Experimental results

- Pd3Si (incongruent (peritectic)): melting point (measured) 1045 °C
- MgAl2O4: melting point (measured) 2115 °C
- TlNO2 (CsCl type): melting point (measured) 182 °C
- K3HoF6 (α): melting point (measured) 960 °C
- Cr (in vacuum): melting point (measured) 1920 °C
- SrSO4: melting point (measured) 1607 °C
- CuI (cubic): melting point (measured) 606 °C
- BaF2 (Fm-3m, fluorite): melting point (measured) 1355 °C
- FeO (Fm-3m, rock salt, typically iron-deficient Fe0.90O to Fe0.96O): melting point (measured) 1369 °C
- GaPO4 (trigonal, 32): melting point (measured) 1650 °C
- NaAlSi3O8: melting point (measured) 1100 °C
- SO3 (Pna21, γ (ice-like)): melting point (measured) 16.8 °C
- Cu2GeTe3 (diamond type): melting point (measured) 504 °C
- NH4(HF2) (solid): melting point (measured) 126.2 °C
- Ru: melting point (measured) 2314 °C
- As(NCO)3: melting point (measured) 97.1 °C
- GaBr2 (α, metastable phase): melting point (measured) 153 °C
- Cu2In2SiS6 (monoclinic, incongruent): melting point (measured) 960 °C
- LiFe(WO4)2 (C2/c, wolframite-related monoclinic): melting point (measured) 1035 °C
- Ni3In (after solid-state transition near 850 C): melting point (measured) 910 °C
- Mg(NO3)2(H2O)6 (nucleated commercial product, congruent): melting point (measured) 89 °C
- Ta2C (hcp (L'3)): melting point (measured) 3400 °C
- Ba(OH)2(H2O)8 (melts in its own crystal water): melting point (measured) 78 °C
- K2MoO4: melting point (measured) 919 °C
- Pt0.909Rh0.091 (composition converted from wt%): melting point (measured) 1825 °C
- TiO2 (congruent): melting point (measured) 1870 °C
- MnO3F: melting point (measured) -38.2 °C
- Sb2S3 (under inert atmosphere): melting point (measured) 565 °C
- CaB2O4: melting point (measured) 1154 °C
- FeSO4(H2O)7 (melanterite): melting point (measured) 64 °C
- ZnO (approximate): melting point (measured) 1976 °C
- Al2O3 (R-3c, ceramic, corundum, sintered corundum): melting point (measured) 2050 °C